Measured properties

Nb (for Nb, 1151 to 2668 K) by measurement -> diffusion prefactor D0 1.1 cm²/s
Si (intrinsic Si, for B) by measurement -> diffusion prefactor D0 0.87 cm²/s
Pt (13.9 at% Cu alloy, for Cu, 1314 to 1674 K) by measurement -> diffusion prefactor D0 0.048 cm²/s
CaAl2Si4O12(H2O)6 (chabazite, molecular water in zeolite pores, for H2O) by measurement -> diffusion prefactor D0 0.12 cm²/s
Tl2Se (pseudo-hexagonal, for Tl, 423 to 573 K) by measurement -> diffusion prefactor D0 0.00117 cm²/s
Cu (fcc, for Fe) by measurement -> diffusion prefactor D0 1.4 cm²/s
NaF (for Li, 1003 to 1103 K) by measurement -> diffusion prefactor D0 5.6 cm²/s
Ti (polycrystal, β, high-energy term of two-exponential fit, for Ni, 1203 to 1923 K) by measurement -> diffusion prefactor D0 20 cm²/s
Fe2O3 (for O) by measurement -> diffusion prefactor D0 1e+11 cm²/s
Fe0.9165Si0.0835 (α, chemical interdiffusion, for Si, 1173 to 1373 K) by measurement -> diffusion prefactor D0 1.82 cm²/s
Fe (polycrystal, α, for Cr, 1073 to 1153 K) by measurement -> diffusion prefactor D0 8.52 cm²/s
GaSb (fast component, for Li, 550 to 930 K) by measurement -> diffusion prefactor D0 0.12 cm²/s
W (Im-3m, bcc, for O) by measurement -> diffusion prefactor D0 0.00013 cm²/s
Pb0.802In0.198 (for In) by measurement -> diffusion prefactor D0 0.00077 cm²/s
Cu (fcc, second term of two-exponential fit, for Cu, 1010 to 1352 K) by measurement -> diffusion prefactor D0 4.6 cm²/s
Mo0.5Nb0.5 (interdiffusion, for Mo, 2073 to 2438 K) by measurement -> diffusion prefactor D0 1000 cm²/s
InAs (for Cd, 923 to 1173 K) by measurement -> diffusion prefactor D0 0.00074 cm²/s
Ag0.17Au0.83 (for Ag, 903 to 1283 K) by measurement -> diffusion prefactor D0 0.09 cm²/s
Zn (for Zn, in the basal plane) by measurement -> diffusion prefactor D0 0.58 cm²/s
Fe (for Ni, 1054 to 1173 K) by measurement -> diffusion prefactor D0 9.9 cm²/s
Zr (α, for O) by measurement -> diffusion prefactor D0 5.2 cm²/s
Cu2S (high-temperature chalcocite, for Cu, 623 to 823 K) by measurement -> diffusion prefactor D0 0.033 cm²/s
Cu (polycrystal, for Ni, 1053 to 1310 K) by measurement -> diffusion prefactor D0 1.95 cm²/s
Si (for Ge, 1498 to 1598 K) by measurement -> diffusion prefactor D0 1535 cm²/s